Experimental results

Experiment gives FeS (troilite) a melting point of 1470 K.
Experiment gives WC (hexagonal, approximate) a melting point of 3060 K.